Researchers measured SmCu2In (Fm-3m, L2_1 (Heusler)) and found that its Néel temperature is 3.7 K. When Er (helical to paramagnetic transition) is measured, the Néel temperature is 85 K. When Dy2O2S is measured, the Néel temperature is 5.85 K. When CePtSn (Pnma, TiNiSi type, upper of two antiferromagnetic transitions, second at 5 K) is measured, the Néel temperature is 7.5 K. When SrFeO3 (perovskite, onset of helical (screw) order) is measured, the Néel temperature is 134 K. When HoB2C2 (LaB2C2 type) is measured, the Néel temperature is 5.9 K. Researchers measured NaNiF3 (orthorhombic perovskite) and found that its Néel temperature is 149 K. Researchers measured SnNMn3 and found that its Néel temperature is 465 K.